Experimental results

Ir (Fm-3m, fcc, latent heat of sublimation) | measured | cohesive energy 165 kcal/mol
Pb (tabulated as atomization energy of the element) | measured | cohesive energy 46.7 kcal/mol
Si (enthalpy of atomisation at 0 K, 0 K) | measured | cohesive energy 112 kcal/mol
Cr (enthalpy of vaporization, solid to gaseous atoms) | measured | cohesive energy 94 kcal/mol
W (heat of sublimation at 25 C, 298 K) | measured | cohesive energy 202 kcal/mol
Pb (enthalpy of atomization at 298 K, 298 K) | measured | cohesive energy 46.34 kcal/mol
Te (heat of atomization of the element) | measured | cohesive energy 47.6 kcal/mol
Fe (Im-3m, bcc, enthalpy of atomization, 298 K) | measured | cohesive energy 99.5 kcal/mol
Sn (body-centred tetragonal, atomization enthalpy at 298 K, 298 K) | measured | cohesive energy 72 kcal/mol
Si | measured | cohesive energy 105 kcal/mol
LiF | measured | cohesive energy 204 kcal/mol
Ta (heat of vaporization of the metal) | measured | cohesive energy 186.5 kcal/mol
Np (enthalpy of atomization at 300 K, 300 K) | measured | cohesive energy 113 kcal/mol
AlAs | measured | cohesive energy 178 kcal/mol
NbC | measured | cohesive energy 384 kcal/mol
Zr (P63/mmc, hcp, atomization enthalpy at 298 K, 298 K) | measured | cohesive energy 146 kcal/mol